Reported measurements

C (diamond, bulk) | measured | Young's modulus 1100 GPa
Al2O3 (whisker) | measured | Young's modulus 400 GPa
C (amorphous, film, tetrahedral amorphous carbon (ta-C), hydrogen-free membrane, 296 K) | measured | Young's modulus 800 GPa
Al2O3 (corundum) | measured | Young's modulus 439 GPa
Al2O3 (ceramic, sintered alumina, rods about 1.5 mm diameter, 873 K) | measured | Young's modulus 353 GPa
Ti | measured | Young's modulus 108 GPa
Al2O3 (ceramic, 99 wt% Al2O3 ceramic) | measured | Young's modulus 382 GPa
Al (polycrystal, drawn wire) | measured | Young's modulus 69 GPa
Fe (bcc, along [100], 298 K) | measured | Young's modulus 124.8 GPa
Au ((100) face, in-plane modulus, from elastic compliances, along [100]) | measured | Young's modulus 42.9 GPa
Fe6N2 (ε) | measured | Young's modulus 203 GPa
B4C (1493 K) | measured | Young's modulus 260 GPa
Mo0.66Re0.34 (Im-3m, bcc, nominal Mo-50Re by weight) | measured | Young's modulus 373 GPa
Pd77.5Cu6Si16.5 (amorphous) | measured | Young's modulus 90 GPa
Ti (commercially pure) | measured | Young's modulus 109 GPa
SiO2 (amorphous, fused silica, fibre) | measured | Young's modulus 69.6 GPa
Ag (polycrystal, cold-rolled tape, unannealed, rolling texture, 77 K) | measured | Young's modulus 117 GPa
BeO (ceramic) | measured | Young's modulus 304 GPa
UO2 (ceramic, depleted uranium) | measured | Young's modulus 192 GPa
SiO2 (amorphous, fused silica, 298 K) | measured | Young's modulus 72 GPa
WC (298 K) | measured | Young's modulus 682 GPa
Er (P63/mmc, hcp) | measured | Young's modulus 73.4 GPa
Mo2BC (Cmcm, orthorhombic) | measured | Young's modulus 460 GPa
Cd (hexagonal) | measured | Young's modulus 63 GPa